Measured properties

Cu2SiTe3 (conductivity, metallic compound, 298 K) was studied experimentally, and its resistivity equals 2500 μΩ cm.

As measured, NbSi2 (film, metal on polysilicon, annealed 900 C) is found to have a resistivity of 50 μΩ cm.

Rb (solid at melting point, 312.64 K) was studied experimentally, and its resistivity equals 14 μΩ cm.

As measured, Cd (printed value is electrical conductivity, 323 K) is found to have a resistivity of 8.3 μΩ cm.